formula, source, Néel temperature [K]
YCr0.8Mn0.2O3, experimental, 93
KMnF4 (powder), experimental, 5.2
"FeOOH (Pnma, goethite)", experimental, 350
"Ru2FeSi (Heusler, L21/B2)", experimental, 280